Experiment gives V (Im-3m, bcc, for C) a diffusion prefactor D0 of 0.0045 cm²/s.

Experiment gives Fe0.87Cr0.13 (polycrystal, for Cr, 1073 to 1673 K) a diffusion prefactor D0 of 0.64 cm²/s.

Experiment gives Ag (for Se, 759 to 1109 K) a diffusion prefactor D0 of 0.29 cm²/s.

Experiment gives Fe0.816Mn0.184 (for Mn, 1263 to 1513 K) a diffusion prefactor D0 of 0.19 cm²/s.

Experiment gives SiC (P63mc, 4H, intrinsic, for C, 2373 to 2623 K) a diffusion prefactor D0 of 840 cm²/s.

Experiments find that Si (concentration 2E19 to 5E19, for Sb) has a diffusion prefactor D0 of 12.9 cm²/s.

Experiments find that Mo (supersaturated solid solution, for N, 1773 to 2273 K) has a diffusion prefactor D0 of 0.003 cm²/s.

Experiments find that V (for Cr, 1233 to 1473 K) has a diffusion prefactor D0 of 0.0095 cm²/s.

Experiment gives CsBr (for Cs, 593 to 823 K) a diffusion prefactor D0 of 15 cm²/s.

Experiment gives Si (for Na, 773 to 1123 K) a diffusion prefactor D0 of 0.01 cm²/s.

Experiments find that Ca0.67Na0.33Al1.67Si2.33O8 (plagioclase, for Sr, along perpendicular to [001]) has a diffusion prefactor D0 of 0.000935 cm²/s.

Experiments find that Si (for Sb) has a diffusion prefactor D0 of 13 cm²/s.